Values from experiment

composition & method & superconducting temperature [K] \\
\hline
LaFePO (undoped) & experiment & 4 \\